Measured properties

## Zn (for Zn, along c, 513 to 691 K)
Measured results
activation energy of diffusion: 92 kJ/mol

## Fe (Im-3m, α, bcc, paramagnetic range, for V)
Measured results
activation energy of diffusion: 230 kJ/mol

## Fe (γ, volume diffusion, for C, 1173 to 1323 K)
Measured results
activation energy of diffusion: 136 kJ/mol

## Tl (α, for Tl, along c, 423 to 503 K)
Measured results
activation energy of diffusion: 96 kJ/mol

## Li (polycrystal, for Cd, 355 to 449 K)
Measured results
activation energy of diffusion: 63 kJ/mol

## Ti (α, for Mn, along c, 878 to 1135 K)
Measured results
activation energy of diffusion: 189 kJ/mol

## Ag (for Au, 991 to 1198 K)
Measured results
activation energy of diffusion: 202 kJ/mol

## NiO (for Ni, 973 to 1673 K)
Measured results
activation energy of diffusion: 234 kJ/mol